Measured properties

compound	reflectance (lab-measured) [%]
Pb (Fm-3m, at 589 nm, fcc)	62
Cu3Se2 (at 650 nm, umangite, R'e, apparent extraordinary ray, may be oblique to c, along c)	15